Reported measurements

[experimental] Ca0.8Sr0.1Yb0.1MnO3 (polycrystal, 300 K): thermal conductivity = 1.65 W/(m K)
[experimental] Sb (gray, 273 K): thermal conductivity = 25.9 W/(m K)
[experimental] Sn: thermal conductivity = 61.5 W/(m K)
[experimental] AlN (ceramic, 5% Y2O3 sintering aid, sintered 5 GPa 1700 C): thermal conductivity = 105.9 W/(m K)
[experimental] Zr0.5Hf0.5CoSb0.8Sn0.2 (polycrystal, half-Heusler, total, arc-melted alloy, 1000 K): thermal conductivity = 3.6 W/(m K)
[experimental] Al (fcc, 293 K): thermal conductivity = 238 W/(m K)
[experimental] PbS (300 K): thermal conductivity = 2.3 W/(m K)
[experimental] Zn (293 K): thermal conductivity = 114 W/(m K)
[experimental] SiC (ceramic, hot-pressed, under 1% porosity): thermal conductivity = 65 W/(m K)
[experimental] Ti3SiC2 (312 MAX phase, 300 K): thermal conductivity = 37 W/(m K)
[experimental] Si3N4 (ceramic, reaction-bonded from high-purity Si, 60 h heat treatment): thermal conductivity = 177 W/(m K)
[experimental] BaSn(BO3)2 (R-3, ceramic, dolomite type): thermal conductivity = 5.3 W/(m K)
[experimental] Hg (solid, highest-purity specimen, 100 K): thermal conductivity = 32 W/(m K)
[experimental] Er (hexagonal): thermal conductivity = 15 W/(m K)
[experimental] Cu0.366Mn0.634 (332 K): thermal conductivity = 11.3 W/(m K)
[experimental] BeO (typical value, 373.2 K): thermal conductivity = 213 W/(m K)